Laboratory data

By experiment, one obtains for SNBr0.4 (bromine-intercalated (SN)x, approximate) a superconducting temperature of 0.36 K.
By experiment, one obtains for Au0.10Zr0.90 (P63/mmc, A3) a superconducting temperature of 2.79 K.
Measurements on Pu0.9U0.1CoGa5 yield a superconducting temperature of 8.4 K.
Measurements on TlSmSrCaCuO6 yield a superconducting temperature of 32 K.
By experiment, one obtains for TlBa1.2La0.8CuO5 (maximum for 40% La substitution) a superconducting temperature of 40 K.
By experiment, one obtains for Nb0.25V0.25Ti0.5 (Im-3m, β (bcc)) a superconducting temperature of 7.3 K.
Measurements on Y2Br2C2 yield a superconducting temperature of 5 K.
Measurements on Bi3Te yield a superconducting temperature of 1 K.
Measurements on C1.55Y (I-43d, D5c) yield a superconducting temperature of 6 K.
Measurements on Ti0.20Zr0.55Nb0.25 (quenched) yield a superconducting temperature of 7.5 K.
Measurements on CaKFe4As4 (P4/mmm, 1144 type, approximate typical value) yield a superconducting temperature of 35 K.
Measurements on YBa2Cu4O8 (approximate value) yield a superconducting temperature of 80 K.